Experiments find that Ca3N2 (Ia-3, Tl2O3 type) has a density of 2.63 g/cm³.
Experiments find that SrCO3 (Pnma, strontianite, calculated from unit cell) has a density of 3.785 g/cm³.
Experiments find that Al2Si2O5(OH)4 (kaolinite, specific gravity of natural mineral) has a density of 2.6 g/cm³.
Experiments find that MnAl2Si2O6(OH)4 (carpholite, approximate, natural mineral) has a density of 2.9 g/cm³.
Experiments find that NiCd5 (P-43m, NiCd5 type, primitive cubic gamma) has a density of 8.79 g/cm³.
Experiments find that Am (Fm-3m, β, fcc, phase stable at 793-1004 C) has a density of 13.65 g/cm³.
Experiments find that ZrSiO4 (zircon, natural gem, golden-brown, Burma) has a density of 4.711 g/cm³.
Experiments find that CoCr2O4 (Fd-3m, spinel) has a density of 5.26 g/cm³.
Experiments find that Ti3SiC2 (theoretical (fully dense)) has a density of 4.51 g/cm³.
Experiment gives Ni2FeO2(BO3) (Pbam, bonaccordite, calculated from X-ray cell) a density of 5.19 g/cm³.
Experiment gives ZrO2 (P21/c, baddeleyite) a density of 5.7 g/cm³.
Experiments find that Gd3Ga5O12 (ceramic, cubic garnet, Cr, Ce-doped, transparent ceramic) has a density of 7.09 g/cm³.